Values from experiment

Q: What refractive index has been measured for K2H2P2O6(H2O)2 (at 589 nm, monoclinic, greatest principal value)?
A: 1.5363.

Task: give the experimental result for RbBr (at 750 nm).
Answer: refractive index 1.544

Task: give the experimental result for KBr (at 538 nm).
Answer: refractive index 1.5599

Q: What refractive index has been measured for As2S3 (film, at 560 nm)?
A: 2.69.

Q: What refractive index has been measured for NaCl (rocksalt)?
A: 1.56.

Task: give the experimental result for BaSO4 (at 589.3 nm, middle principal value).
Answer: refractive index 1.636

Task: give the experimental result for MnSiO3 (at 589 nm, rhodonite, middle principal value).
Answer: refractive index 1.729

Q: What refractive index has been measured for Zr(SO4)2(H2O)4 (Fddd, at 589 nm, zircosulfate, orthorhombic, least principal value)?
A: 1.62.

Task: give the experimental result for CaF2 (Fm-3m, at 396.81 nm, fluorite, in air).
Answer: refractive index 1.4421

Q: What refractive index has been measured for Mg2Al4Si5O18 (at 589 nm, cordierite, least principal value)?
A: 1.53.

Task: give the experimental result for K2CuCl4(H2O)2 (at 527 nm, along c).
Answer: refractive index 1.6227

Task: give the experimental result for Ge (at 400 nm, 298 K).
Answer: refractive index 4.141